compound, source, unit cell
In5Bi3 (tetragonal), measured, "a = 8.54 Å, c = 12.68 Å"
"RuZr (film, bcc, formed by Xe ion mixing at 410 K, chemical order unknown)", measured, a = 3.23 Å
"Bi0.8Pb0.2Fe0.8Zr0.2O3 (R3c, polycrystal, perovskite, 298 K)", measured, "a = 5.63 Å, c = 13.98 Å"
"ZnCO3 (R-3c, smithsonite)", measured, "a = 4.65 Å, c = 14.98 Å"